Experimental results

## Mn0.75Cu0.25 (γ (tetragonal, fct), 4.2 K)
Lab-measured results
unit cell: a = 3.752 Å, c = 3.681 Å

## GaSe (P63/mmc, hexagonal layer structure)
Lab-measured results
unit cell: c = 15.95 Å